| compound | formation enthalpy [kJ/mol], experimental |
|---|---|
| Rb2S (cubic, 298 K) | -354 |